Measured properties

Task: give the experimental result for Al2O3.
Answer: unit cell a = 4.76 Å

Q: What unit cell has been measured for Cs2PbCl6 (Fm-3m, K2PtCl6 type (J1_1))?
A: a = 10.44 Å.

Task: give the experimental result for Mg2(CO3)(OH)2(H2O)0.5 (pokrovskite).
Answer: unit cell a = 9.43 Å, b = 12.27 Å, c = 3.395 Å

Task: give the experimental result for (SnSe)4.6VSe2 (film).
Answer: unit cell c = 29.3 Å

Q: What unit cell has been measured for AgFe2S3 (sternbergite)?
A: a = 6.61 Å, b = 11.64 Å, c = 12.67 Å.

Task: give the experimental result for SnMo6S7 (cubic).
Answer: unit cell a = 6.53 Å

Q: What unit cell has been measured for SrCO3 (strontianite)?
A: a = 5.13 Å, b = 8.42 Å.

Task: give the experimental result for NdAl12O18N (hexagonal).
Answer: unit cell c = 21.92 Å

Task: give the experimental result for Y3Fe0.5SnS7 (hexagonal).
Answer: unit cell a = 9.595 Å, c = 6.189 Å

Task: give the experimental result for Th2Na(PO4)3.
Answer: unit cell a = 17.39 Å, b = 6.8 Å, c = 8.13 Å

Q: What unit cell has been measured for Sr0.6Ba0.4Nb2O6 (tetragonal)?
A: a = 12.44 Å, c = 3.942 Å.

Task: give the experimental result for Li2Si2O5 (room-temperature form, monoclinic).
Answer: unit cell a = 5.82 Å, b = 14.66 Å, c = 4.79 Å

Task: give the experimental result for LaO (Fm-3m, rock salt, phase prepared at high pressure).
Answer: unit cell a = 5.144 Å

Task: give the experimental result for MgV2O4 (Fd-3m, spinel).
Answer: unit cell a = 8.423 Å

Q: What unit cell has been measured for Zr (P63/mmc, hcp, 298 K)?
A: a = 3.23 Å, c = 5.14 Å.

Q: What unit cell has been measured for KH2PO4 (orthorhombic ferroelectric, pseudo-tetragonal cell, just below Curie temperature, 122 K)?
A: a = 7.43 Å, c = 6.934 Å.

Task: give the experimental result for FeMn2O4 (tetragonally distorted spinel, inversion parameter 0.33).
Answer: unit cell a = 8.31 Å, c = 8.85 Å

Task: give the experimental result for NdFe2Ga8 (CeFe2Al8 type).
Answer: unit cell a = 12.422 Å, b = 14.27 Å, c = 4.079 Å

Q: What unit cell has been measured for Cd2P2O7?
A: a = 6.602 Å, b = 6.778 Å, c = 6.631 Å.

Task: give the experimental result for KPdF3 (GdFeO3 type).
Answer: unit cell a = 5.986 Å, b = 6.001 Å, c = 8.503 Å

Q: What unit cell has been measured for AuSb2 (Pa-3, aurostibite)?
A: a = 6.659 Å.

Q: What unit cell has been measured for (NH4)5P3O10(H2O)?
A: a = 10.949 Å, b = 10.377 Å, c = 6.426 Å.

Task: give the experimental result for Ti (P63/mmc, α (hcp), extrapolated to zero oxygen content, 294 K).
Answer: unit cell a = 2.951 Å, c = 4.683 Å

Q: What unit cell has been measured for Pb4(CO3)2(SO4)(OH)2 (macphersonite)?
A: a = 9.242 Å, b = 23.05 Å, c = 10.383 Å.